Task: give the experimental result for W (373 K).
Answer: thermal conductivity 167 W/(m K)

Task: give the experimental result for KCl (Fm-3m, 1000 K).
Answer: thermal conductivity 1.5 W/(m K)

Q: What thermal conductivity has been measured for BAs (F-43m, zincblende, average bulk value, 298 K)?
A: 900 W/(m K).

Task: give the experimental result for Sn.
Answer: thermal conductivity 60.6 W/(m K)

Q: What thermal conductivity has been measured for Sc2O3?
A: 16.5 W/(m K).

Q: What thermal conductivity has been measured for Sn (β-Sn, 323 K)?
A: 60.7 W/(m K).

Task: give the experimental result for MgSiN2 (ceramic).
Answer: thermal conductivity 21.9 W/(m K)

Q: What thermal conductivity has been measured for SiO2 (amorphous, Type V, dry synthetic, 273 to 573 K)?
A: 1.38 W/(m K).